Laboratory data

## Ge (Fd-3m, diamond, heavy holes)
Measured results
hole mass: 0.36 m_e

## Ge (Fd-3m, diamond, B parallel to [111], heavy holes, 4 K)
Measured results
hole mass: 0.376 m_e

## Bi2Te3 (density-of-states, single ellipsoid, upper valence band edge)
Measured results
hole mass: 0.106 m_e

## PbTe (density-of-states)
Measured results
hole mass: 0.14 m_e

## SnTe (8e+20 carriers per cm³, density-of-states)
Measured results
hole mass: 0.5 m_e

## ZnO
Measured results
hole mass: 0.59 m_e

## Si (averaged over directions, light holes, 4 K)
Measured results
hole mass: 0.17 m_e

## ZnTe (light holes, 298 K)
Measured results
hole mass: 0.18 m_e